Mg (conductivity, pure, 373 K) by measurement -> resistivity 5.92 μΩ cm
CoSi2 (film, typical value for thermally formed silicide) by measurement -> resistivity 15 μΩ cm
Cu3Sn (ε, orthorhombic) by measurement -> resistivity 8.8 μΩ cm
Au0.6837Pd0.3163 (400 K) by measurement -> resistivity 13.93 μΩ cm
Cu (373 K) by measurement -> resistivity 2.385 μΩ cm
Nb0.75Ti0.25 (arc-melted, cold rolled, annealed 70 h at 1000 C, water quenched, 300 K) by measurement -> resistivity 35 μΩ cm
Ni (Fm-3m, fcc, 293 K) by measurement -> resistivity 6.97 μΩ cm
Tl (293 K) by measurement -> resistivity 16 μΩ cm